Reported measurements

Experiments find that Cs2B18O28 (P2221, β, mean, triborate ring internal, three-coordinated B, for B-O, 298 K) has a bond length of 1.4 Å.